Experimental results

Task: give the experimental result for W (293 K).
Answer: longitudinal speed of sound 5221 m/s

Q: What longitudinal speed of sound has been measured for Be (typical value)?
A: 12900 m/s.